formula	thermal conductivity (lab-measured) [W/(m K)]
Be (α)	200
Na (80 K)	135